Laboratory data

## Nb3Al (fused, annealed 1 h at 900 C)
Lab-measured results
superconducting temperature: 18.3 K

## FeTe0.51Se0.49
Lab-measured results
superconducting temperature: 14 K

## Cl3Mo6Se5 (R-3, Mo6PbS8 type)
Lab-measured results
superconducting temperature: 5.7 K

## ThSi2 (α, Cc)
Lab-measured results
superconducting temperature: 3.2 K

## La1.85Sr0.15CuO4 (slightly oxygen-deficient, O content 4-y; varies a few K with sample homogeneity)
Lab-measured results
superconducting temperature: 35 K

## LaONiP (P4/nmm, ZrCuSiAs type)
Lab-measured results
superconducting temperature: 3 K

## Bi2Sr2Ca2Cu3O10 (ceramic, bulk)
Lab-measured results
superconducting temperature: 110 K

## Y2Ba4Cu8O16 (oxygen stoichiometry approximate)
Lab-measured results
superconducting temperature: 81 K

## HgBa2CaCu2O6 (tetragonal)
Lab-measured results
superconducting temperature: 128 K

## YPd2B2C
Lab-measured results
superconducting temperature: 23 K

## Y0.92Pr0.08Ba2Cu3O7 (fully oxygenated)
Lab-measured results
superconducting temperature: 88.5 K

## Y0.999Gd0.001Ba2Cu3O6.59 (powder, slowly cooled from 650 C)
Lab-measured results
superconducting temperature: 56 K

## HoNi2B2C
Lab-measured results
superconducting temperature: 8.674 K

## Ge2Zr (oC12 (ZrSi2 type))
Lab-measured results
superconducting temperature: 0.3 K

## V3Os (Pm-3n, A15, highest reported, composition may deviate from 3:1)
Lab-measured results
superconducting temperature: 5.7 K

## Ba0.89Ir4P12 (Im-3, filled skutterudite)
Lab-measured results
superconducting temperature: 5.6 K

## Bi2Sr2CaCu2O8 (2212, approximate, varies with processing)
Lab-measured results
superconducting temperature: 85 K

## Bi0.26Tl0.74 (Pm-3m, L1_2, ordering uncertain)
Lab-measured results
superconducting temperature: 4.15 K

## Nb15Mo32.5Ru32.5Rh10Pd10 (P63/mmc, hcp)
Lab-measured results
superconducting temperature: 6.19 K

## Mo6S4.8Te3.2 (Chevrel, PbMo6S8 type)
Lab-measured results
superconducting temperature: 2.5 K

## Bi2Sr2CaCu2O8 (Bi2212, maximum value among crystals)
Lab-measured results
superconducting temperature: 90 K

## KTl1.5C4 (stage I graphite intercalation compound)
Lab-measured results
superconducting temperature: 2.7 K

## Rb3C60 (face-centred cubic fulleride)
Lab-measured results
superconducting temperature: 29.5 K

## W (bulk, crystalline)
Lab-measured results
superconducting temperature: 0.0154 K